Laboratory data

compound & method & reflectance [%] \\
\hline
SiO2 (at 589 nm, α-quartz) & experiment & 4.6 \\
PbMnTeO6 (at 589 nm, kuranakhite) & experiment & 24.5 \\
Cu (at 563.5 nm) & experiment & 67.3 \\
Cu3Se2 (at 546 nm, umangite, Ro, in air, polished section, in the basal plane) & experiment & 12.7 \\